{"formula": "MgSb2O6 (P42/mnm, bystromite, natural mineral)", "source": "experimental", "unit cell": "a = 4.68 Å, c = 9.21 Å"}
{"formula": "Ca1.92Na0.08CuO2Cl2 (I4/mmm, K2NiF4 type)", "source": "experimental", "unit cell": "a = 3.855 Å, c = 15.1 Å"}
{"formula": "Fe0.7Al1.3GeO5 (mullite type)", "source": "experimental", "unit cell": "a = 7.723 Å, b = 7.902 Å, c = 2.956 Å"}
{"formula": "MgAl0.82Mn1.18O4 (spinel)", "source": "experimental", "unit cell": "a = 8.34 Å"}
{"formula": "MgSiP2 (I-42d, chalcopyrite, 298 K)", "source": "experimental", "unit cell": "a = 5.72 Å, c = 10.12 Å"}
{"formula": "MnFe1.5Cr0.5O4 (Fd-3m, spinel)", "source": "experimental", "unit cell": "a = 8.49 Å"}
{"formula": "Ti3AlC (Pm-3m, perovskite)", "source": "experimental", "unit cell": "a = 4.156 Å"}
{"formula": "La2S3 (I41/acd, β)", "source": "experimental", "unit cell": "a = 15.62 Å"}